LaBaCo2O6 (ordered perovskite) was studied experimentally, and its Curie temperature equals 174 K. Sm2Fe17N3 was studied experimentally, and its Curie temperature equals 746 K. As measured, UGa2 is found to have a Curie temperature of 123 K. Dy (P63/mmc, hcp, transition from helical to ferromagnetic) was studied experimentally, and its Curie temperature equals 85 K. Ni49.95Mn25.9Ga20.2Co3.9 (polycrystal, tetragonal martensite, quenched from 1173 K) was studied experimentally, and its Curie temperature equals 325 K. As measured, Gd2Fe14B is found to have a Curie temperature of 664 K. NiCr2O4 was studied experimentally, and its Curie temperature equals 80 K. Nd0.5Ca0.4Sr0.1MnO3 (Pnma, polycrystal, orthorhombic perovskite, field cooled, 0.05 T) was studied experimentally, and its Curie temperature equals 150 K. Gd2Co17 was studied experimentally, and its Curie temperature equals 1210 K. As measured, CeRh3B2 (P6/mmm, CeCo3B2 type) is found to have a Curie temperature of 115 K. Ni2MnGa (Fm-3m, cubic L2_1 Heusler, approximate) was studied experimentally, and its Curie temperature equals 365 K. Ni2MnGa (austenite) was studied experimentally, and its Curie temperature equals 363 K. Co2TiO4 (inverse spinel, ferrimagnetic Néel temperature, quasi-long-range order) was studied experimentally, and its Curie temperature equals 47.8 K. As measured, Fe2Cr0.97Mn0.03Al (B2 type, disordered) is found to have a Curie temperature of 385 K. As measured, Fe20Pd62Si18 (amorphous) is found to have a Curie temperature of 192 K. As measured, LaMnSi (P4/nmm, PbFCl type, approximate value) is found to have a Curie temperature of 295 K. ErRh4B4 was studied experimentally, and its Curie temperature equals 0.98 K. As measured, Cr2S3 (R-3, rhombohedral) is found to have a Curie temperature of 120 K. Fe75P6B19 (ε1 (tetragonal)) was studied experimentally, and its Curie temperature equals 794 K. Ho (helical antiferromagnet to conical ferromagnet) was studied experimentally, and its Curie temperature equals 19.6 K. UGe2 (Cmmm, orthorhombic) was studied experimentally, and its Curie temperature equals 53 K. Rh1.2Ni0.8MnSn (Fm-3m, L2_1 Heusler) was studied experimentally, and its Curie temperature equals 337 K. Dy (spiral antiferromagnetic to ferromagnetic, first order) was studied experimentally, and its Curie temperature equals 90 K. As measured, Gd3Fe28.4V0.6H6.9 (C2/m, powder) is found to have a Curie temperature of 598 K.